{"formula": "CsI (298 K)", "source": "measured", "standard entropy [J/(mol K)]": 123.1}
{"formula": "Mg (298 K)", "source": "measured", "standard entropy [J/(mol K)]": 33}
{"formula": "TaBr5 (298 K)", "source": "measured", "standard entropy [J/(mol K)]": 271.9}
{"formula": "CF1.125 (graphite fluoride (CF)n, 298 K)", "source": "measured", "standard entropy [J/(mol K)]": 23.64}
{"formula": "AlOOH (diaspore, 298.15 K)", "source": "measured", "standard entropy [J/(mol K)]": 35}
{"formula": "Pu (298 K)", "source": "measured", "standard entropy [J/(mol K)]": 51.5}
{"formula": "GaI3 (298 K)", "source": "measured", "standard entropy [J/(mol K)]": 203.76}
{"formula": "MnO2 (P42/mnm, pyrolusite, 298 K)", "source": "measured", "standard entropy [J/(mol K)]": 53.05}
{"formula": "SnCl2 (298 K)", "source": "measured", "standard entropy [J/(mol K)]": 125.94}
{"formula": "Ag2S (α, 298 K)", "source": "measured", "standard entropy [J/(mol K)]": 143.6}
{"formula": "Na2Al2Si2O8(H2O)2 (298 K)", "source": "measured", "standard entropy [J/(mol K)]": 364.01}
{"formula": "UOCl (298 K)", "source": "measured", "standard entropy [J/(mol K)]": 102.5}
{"formula": "TiC (298 K)", "source": "measured", "standard entropy [J/(mol K)]": 24}
{"formula": "B4C (298 K)", "source": "measured", "standard entropy [J/(mol K)]": 27}
{"formula": "TiO2 (298 K)", "source": "measured", "standard entropy [J/(mol K)]": 50.2}
{"formula": "Pd (298 K)", "source": "measured", "standard entropy [J/(mol K)]": 38}
{"formula": "CaO (lime)", "source": "measured", "standard entropy [J/(mol K)]": 38.2}
{"formula": "BaI2 (Pnma, C23, 298 K)", "source": "measured", "standard entropy [J/(mol K)]": 165.1}
{"formula": "KO2 (tetragonal, 298 K)", "source": "measured", "standard entropy [J/(mol K)]": 122.6}
{"formula": "Cr2O3 (R-3c, trigonal, 298 K)", "source": "measured", "standard entropy [J/(mol K)]": 81.1}
{"formula": "CdS (hexagonal)", "source": "measured", "standard entropy [J/(mol K)]": 68}
{"formula": "MnCO3 (298.15 K)", "source": "measured", "standard entropy [J/(mol K)]": 100}
{"formula": "CaMgSi2O6 (298 K)", "source": "measured", "standard entropy [J/(mol K)]": 143.1}
{"formula": "Yb (298 K)", "source": "measured", "standard entropy [J/(mol K)]": 59.84}